Ta3B4 (orthorhombic) by measurement -> density 14 g/cm³
V2C by measurement -> density 5.7 g/cm³
CsBr (Pm-3m) by measurement -> density 4.5 g/cm³
Hg(CN)2 (tetragonal, 298 K) by measurement -> density 4 g/cm³